Values from experiment

| composition | linear thermal expansion coefficient [10⁻⁶/K], lab-measured |
|---|---|
| NbC (Fm-3m, NaCl type) | 6.6 |
| GaAs (F-43m, zincblende, 298 K) | 6.7 |
| BeO (P63mc, zincite type, mean coefficient on heating, labelled alpha-1000; bulk linear, not along one axis) | 8.4 |
| TiB2 (ceramic, 298 to 2273 K) | 8.8 |
| Al0.9964Zr0.0036 (polycrystal, rapidly quenched foil, 1.2 wt% Zr, 293 K) | 21 |
| LiAlSi2O6 (spodumene, along b, 297 to 1033 K) | 11 |
| Fe2TiO5 (pseudobrookite, along b) | 16 |
| CaO (Fm-3m, rock salt) | 11 |
| Mn0.162Ag0.838 (773 K) | 22 |
| ThO2 (Fm-3m, fluorite type, mean coefficient on heating, labelled alpha-1000) | 9.6 |
| Pt (resistance wire) | 8.9 |
| Pu (β, perpendicular to [10-1] and b, along perpendicular to [10-1], 366 to 463 K) | 18 |
| MgO | 14 |
| Li2Al2Si4O12 (β, along a, 298 to 1273 K) | -2 |
| CsBr (300 K) | 47 |
| Ca5(PO4)3F (P63/m, apatite, along c) | 10 |
| LuAlO3 (perovskite, average of literature values, along c, 298 K) | 5 |
| Be (in the basal plane, 573 K) | 18 |
| Bi (trigonal) | 13 |
| Sc (P63/mmc, α, hcp, polycrystalline average, 297 K) | 10 |
| AlN (P63mc, wurtzite, 293 to 1623 K) | 6.1 |
| SmBaCo2O5 (ceramic, in air, oxygen content 5+delta, 373 to 573 K) | 19 |
| Cu0.58Ni0.42 (273 to 573 K) | 16 |
| Ni (commercial purity, 99.0% min, 293 to 773 K) | 15 |